Tl2Mo6Se6 (sample B, fibrous crystal bundle; Tc is sample dependent) by measurement -> superconducting temperature 5.8 K
Nb3Ge (A15) by measurement -> superconducting temperature 23 K
NbN (zero magnetic field) by measurement -> superconducting temperature 16 K
Nb3Ge (film, sputter-deposited, nominal composition, Ge-rich surface layer, may contain minor second phase) by measurement -> superconducting temperature 22 K
Ti0.95Pt0.05 (bcc, as-cast) by measurement -> superconducting temperature 2.1 K
Nb0.35Ti0.15Zr0.50 (after anneal) by measurement -> superconducting temperature 9.3 K
U (α, orthorhombic) by measurement -> superconducting temperature 0.2 K
TlBa2Ca3Cu4O11 (P4/mmm, tetragonal, approximate) by measurement -> superconducting temperature 120 K
Tl2Ba2Ca3Cu4O12 (2234, oxygen content nominal) by measurement -> superconducting temperature 116 K
Y0.8Pr0.15Ca0.05Ba2Cu3O6.79 (ceramic, orthorhombic, onset) by measurement -> superconducting temperature 76 K
La1.86Sr0.14CuO4 (zero field) by measurement -> superconducting temperature 34 K
Zr0.7Pd0.3 (amorphous) by measurement -> superconducting temperature 2.5 K